Measured properties

compound & method & Poisson's ratio \\
\hline
Rh (face-centered cubic) & experiment & 0.27 \\
Cu (pure, annealed) & experiment & 0.343 \\